In the laboratory, Ni3Al (800 K) shows a linear thermal expansion coefficient of 15 10⁻⁶/K.

In the laboratory, VC shows a linear thermal expansion coefficient of 8.3 10⁻⁶/K.

According to lab measurements, HfC (300 to 873 K) has a linear thermal expansion coefficient of 6.5 10⁻⁶/K.

According to lab measurements, Mg2SiO4 (forsterite, along c, 100 K) has a linear thermal expansion coefficient of 2.4 10⁻⁶/K.

According to lab measurements, La0.7Sr0.3MnO3 (perovskite, temperature range not clearly stated) has a linear thermal expansion coefficient of 12 10⁻⁶/K.

In the laboratory, MgF2 (polycrystal, Irtran 1) shows a linear thermal expansion coefficient of 11 10⁻⁶/K.

According to lab measurements, Be (along c, 300 K) has a linear thermal expansion coefficient of 9.2 10⁻⁶/K.

According to lab measurements, Zn (273 K) has a linear thermal expansion coefficient of 30 10⁻⁶/K.